Measured properties

Mn1.01Fe1.99O3.999 (290 K) by measurement -> saturation moment per atom 0.464 μB
Y2Fe17 by measurement -> saturation moment per atom 1.73 μB
Co (P63/mmc, hcp) by measurement -> saturation moment per atom 1.708 μB
Nd1.1Fe4B4 (magnetisation in 8 T, 4.2 K) by measurement -> saturation moment per atom 0.33 μB
Y2Co14B (4.2 K) by measurement -> saturation moment per atom 1.15 μB
FeCr2O4 (spinel, 4 K) by measurement -> saturation moment per atom 0.12 μB
La0.8Ca0.2MnO3 (perovskite) by measurement -> saturation moment per atom 0.752 μB
UFe4P12 (Im-3, filled skutterudite, magnetisation reached at 3 T, 1.9 K) by measurement -> saturation moment per atom 0.112 μB
UAsSe (P4/nmm, PbFCl type, along c) by measurement -> saturation moment per atom 0.453 μB
CrTe (P63/mmc, NiAs type) by measurement -> saturation moment per atom 1.23 μB
RbNiF3 (6H) by measurement -> saturation moment per atom 0.152 μB
CoPd3 by measurement -> saturation moment per atom 0.84 μB
Fe0.5Co0.5Si by measurement -> saturation moment per atom 0.085 μB
MnSe2 (monolayer, approximate, MBE-grown on GaSe-seeded GaAs) by measurement -> saturation moment per atom 1.3 μB
Th2Fe17 (R-3m, Th2Zn17 type, 0 K) by measurement -> saturation moment per atom 1.57 μB
PrCuAl (Fe2P type, printed per rare-earth atom) by measurement -> saturation moment per atom 0.567 μB
GdFe11Ti (I4/mmm, ThMn12 type, 293 K) by measurement -> saturation moment per atom 0.962 μB
Fe0.97Cr0.03 (Im-3m, ferrite (bcc)) by measurement -> saturation moment per atom 2.14 μB
La0.31Fe0.69 (amorphous, density assumed from weighted elemental densities, 4.2 K) by measurement -> saturation moment per atom 0.939 μB
DyFe1.6Mn0.4 (Fd-3m, powder, C15 (MgCu2 type), 4.2 K) by measurement -> saturation moment per atom 1.88 μB
CuFe2O4 (inverse spinel, 0 K) by measurement -> saturation moment per atom 0.186 μB
CrO2 (from saturation magnetization extrapolated to 0 K) by measurement -> saturation moment per atom 0.67 μB
MnB (from low-temperature saturation magnetisation) by measurement -> saturation moment per atom 0.96 μB
Mg5Fe3SbO12 (Fd-3m, polycrystal, spinel) by measurement -> saturation moment per atom 0.139 μB
Sm3Fe5O12 (Ia-3d, garnet, 0 K) by measurement -> saturation moment per atom 0.273 μB
MnNiSi0.8Ge0.2 (at 20 kOe, 300 K) by measurement -> saturation moment per atom 0.877 μB
NdFe10Cr2 (I4/mmm, ThMn12 type, 293 K) by measurement -> saturation moment per atom 1.25 μB
Co (cubic, absolute saturation, extrapolated to 0 K) by measurement -> saturation moment per atom 1.7 μB
FeCo (Pm-3m, ordered CsCl type, atomically ordered, approximate value, 298 K) by measurement -> saturation moment per atom 2.5 μB
Zn0.95V0.05O (film, saturation moment per V, nominal target composition, grown at 650 C) by measurement -> saturation moment per atom 0.015 μB
Co by measurement -> saturation moment per atom 1.8 μB
MnFeCrO4 (spinel) by measurement -> saturation moment per atom 0.03 μB